Magnesium bromide (MgBr2) exhibits a bandgap of approximately 8.2 eV.

Magnesium orthosilicate has a 8.7 eV bandgap.